Zr0.9Hf0.1Zn2 by measurement -> saturation moment per atom 0.026 μB
Ni49Mn31Ga20 (5 K) by measurement -> saturation moment per atom 0.85 μB